compound, source, magnetic order
Cu4O(SeO3)3 (monoclinic), measured, antiferromagnetic